Task: give the experimental result for CdF2 (Fm-3m, fluorite, elastic).
Answer: Debye temperature 337 K

Q: What Debye temperature has been measured for AgGaSe2 (tetragonal)?
A: 156 K.

Q: What Debye temperature has been measured for H2O (ice, elastic)?
A: 299 K.

Task: give the experimental result for Th0.979U0.021 (calorimetric).
Answer: Debye temperature 161 K

Q: What Debye temperature has been measured for LiF (from specific heat between 1/2 and 3/4 of the Debye temperature, calorimetric)?
A: 650 K.

Task: give the experimental result for ZnTe (F-43m, zincblende).
Answer: Debye temperature 250 K

Q: What Debye temperature has been measured for Co (low-temperature limit, calorimetric)?
A: 460 K.

Q: What Debye temperature has been measured for NaBr (Fm-3m, NaCl structure, elastic, 298 K)?
A: 224 K.

Q: What Debye temperature has been measured for MgO?
A: 800 K.

Q: What Debye temperature has been measured for Pd (low-temperature limit, calorimetric)?
A: 271 K.

Task: give the experimental result for AlN (P63mc, wurtzite, for T < 300 K).
Answer: Debye temperature 962 K

Q: What Debye temperature has been measured for Be (average over temperature range of specific-heat data, calorimetric)?
A: 980 K.

Q: What Debye temperature has been measured for Co (α)?
A: 445 K.

Task: give the experimental result for UGa3 (Pm-3m, powder, Cu3Au type, at 0 K, compacted powder, calorimetric).
Answer: Debye temperature 288 K

Task: give the experimental result for Fe (bcc).
Answer: Debye temperature 373 K

Q: What Debye temperature has been measured for Tb (low-temperature value)?
A: 188 K.